compound	density (measured) [g/cm³]
Mg2SiO4 (Pnma, olivine, 298 K)	3.215